{"formula": "CaF2 (cubic, 300 K)", "source": "lab-measured", "unit cell": "a = 5.463 Å"}
{"formula": "U6O17(H2O)10 (ianthinite)", "source": "lab-measured", "unit cell": "a = 11.52 Å, b = 7.15 Å, c = 30.38 Å"}
{"formula": "CsI", "source": "lab-measured", "unit cell": "a = 4.56 Å"}
{"formula": "Ti3O5 (monoclinic)", "source": "lab-measured", "unit cell": "a = 9.828 Å, b = 3.776 Å, c = 9.898 Å"}
{"formula": "SiO2 (α-tridymite, orthorhombic)", "source": "lab-measured", "unit cell": "a = 8.74 Å, b = 5.04 Å, c = 8.24 Å"}
{"formula": "Hg3Se2UCl6 (monoclinic)", "source": "lab-measured", "unit cell": "a = 6.83 Å, b = 7.52 Å, c = 13.3 Å"}
{"formula": "Gd3Fe28.4V0.6H6.9 (powder)", "source": "lab-measured", "unit cell": "a = 10.718 Å, b = 8.588 Å, c = 9.768 Å"}
{"formula": "Gd (P63/mmc, powder, hcp, 298 K)", "source": "lab-measured", "unit cell": "a = 3.635 Å"}
{"formula": "ZnO (P63mc, film, wurtzite, Al-doped, on SrTiO3, deposited at 400 C, 300 K)", "source": "lab-measured", "unit cell": "c = 5.2 Å"}
{"formula": "Sr0.25La0.5TiO3 (Pm-3m, powder, perovskite, pseudocubic cell, octahedral tilting ignored)", "source": "lab-measured", "unit cell": "a = 3.899 Å"}
{"formula": "MoO(OTeF5)4 (107 K)", "source": "lab-measured", "unit cell": "a = 9.938 Å, b = 10.22 Å, c = 9.097 Å"}
{"formula": "ZnSiAs2 (I-42d, polycrystal, chalcopyrite, doped with 1-2 wt% Mn)", "source": "lab-measured", "unit cell": "a = 5.608 Å, c = 10.882 Å"}